Experimental results

- Dy2O3 (approximate, one value for several rare-earth oxides, 298 to 933 K): linear thermal expansion coefficient (experimental) 8.1 10⁻⁶/K
- Al2O3 (sapphire): linear thermal expansion coefficient (experimental) 7.5 10⁻⁶/K
- LiF (cubic, 298 K): linear thermal expansion coefficient (experimental) 33.2 10⁻⁶/K
- Be (in the basal plane, 300 K): linear thermal expansion coefficient (experimental) 12.4 10⁻⁶/K
- Ce0.5Lu0.5O1.75 (Fm-3m, fluorite, 293 to 1473 K): linear thermal expansion coefficient (experimental) 12.45 10⁻⁶/K
- Al2O3 (powder, along c, 293 to 773 K): linear thermal expansion coefficient (experimental) 8.1 10⁻⁶/K
- C (Fd-3m, polycrystal, diamond, CVD diamond): linear thermal expansion coefficient (experimental) 1.3 10⁻⁶/K
- SiC (α, 298 to 673 K): linear thermal expansion coefficient (experimental) 4.34 10⁻⁶/K
- SrHfO3 (polycrystal, perovskite type, average linear, 300 to 1100 K): linear thermal expansion coefficient (experimental) 11.3 10⁻⁶/K
- C (Fd-3m, diamond, 773 K): linear thermal expansion coefficient (experimental) 3.84 10⁻⁶/K
- Be2C (ceramic, 2 to 12 wt% impurities or additives, over 90% dense, 298 to 872 K): linear thermal expansion coefficient (experimental) 10.1 10⁻⁶/K
- BaTi2O5 (along b, 900 K): linear thermal expansion coefficient (experimental) 0.86 10⁻⁶/K
- CaMgSi2O6 (diopside, along a, 297 to 1273 K): linear thermal expansion coefficient (experimental) 7.8 10⁻⁶/K
- SiO2 (amorphous, silica glass): linear thermal expansion coefficient (experimental) 0.52 10⁻⁶/K
- Au (373 K): linear thermal expansion coefficient (experimental) 14.16 10⁻⁶/K
- Al2O3 (ceramic, 99.9% alumina, 298 to 1273 K): linear thermal expansion coefficient (experimental) 7.9 10⁻⁶/K